Values from experiment

composition	superconducting temperature (measured) [K]
Y9Co7	1.7
MgB2 (polycrystal, onset, wire filament, cold densified at 2 GPa before reaction)	37.5
V3Si (film, 78 nm thick film)	15.7
Cd	0.518
YBa2Cu3O7 (ceramic, oxygen content 7-delta)	91.8
La0.8Sm0.2O0.5F0.5BiS2 (polycrystal, ambient pressure)	3.2
Ta33.5Nb33.5Hf11Zr11Y7.37Mo3.63 (Im-3m, bcc, arc-melted, nominal composition)	7.5
C8RbHg (stage 2 graphite intercalation compound)	1.41
NbN (film, 7 nm thick film on Z-cut LiNbO3, sputtered at 800 C)	11.3
LaO0.89F0.11FeAs	26
NbN (film, disordered film, Tc suppressed by disorder)	8.13
Ti0.9Rh0.1 (cubic)	4